By experiment, one obtains for ZnS (P63mc, wurtzite, exciton absorption lines, 4 K) a band gap of 3.92 eV.
Measurements on LiInSe2 (direct) yield a band gap of 2.86 eV.
Measurements on GaAs0.1Sb0.9 (polycrystal, optical, 300 K) yield a band gap of 0.7 eV.
By experiment, one obtains for Gd2GeSe5 a band gap of 1.83 eV.
By experiment, one obtains for Cs2AgBiBr6 (indirect) a band gap of 2.19 eV.
By experiment, one obtains for ZnTe (298 K) a band gap of 2.28 eV.
Measurements on BaTaO2N (cubic perovskite) yield a band gap of 1.8 eV.
By experiment, one obtains for InSb (direct, 300 K) a band gap of 0.17 eV.
Measurements on CsF (Fm-3m, rocksalt) yield a band gap of 9.9 eV.
By experiment, one obtains for P (black phosphorus, direct, many-layer limit, approximate) a band gap of 0.33 eV.
Measurements on CeScO3 yield a band gap of 2.91 eV.
Measurements on La0.5467Li0.36TiO3 (perovskite) yield a band gap of 3.37 eV.
By experiment, one obtains for P (black phosphorus, bulk) a band gap of 0.3 eV.
By experiment, one obtains for ZnSe (F-43m, zincblende, low temperature) a band gap of 2.82 eV.
By experiment, one obtains for InAs0.82P0.18 (direct, 300 K) a band gap of 0.52 eV.
By experiment, one obtains for Si (Si24, orthorhombic, direct, approximate value) a band gap of 1.3 eV.
By experiment, one obtains for CrSi2 (P6222, C40 hexagonal, indirect) a band gap of 0.35 eV.
Measurements on WO3 (monoclinic) yield a band gap of 2.8 eV.
By experiment, one obtains for GaN (P63mc, wurtzite, direct, 300 K) a band gap of 3.43 eV.
By experiment, one obtains for InP (300 K) a band gap of 1.35 eV.
Measurements on GaSb (sphalerite) yield a band gap of 0.7 eV.
By experiment, one obtains for Ag2Ga2SiSe6 (100 K) a band gap of 2.13 eV.
Measurements on GaN (P63mc, wurtzite, direct, 0 K) yield a band gap of 3.5 eV.
Measurements on CaIn2O4 (powder, approximate, RuO2-loaded photocatalyst) yield a band gap of 3.2 eV.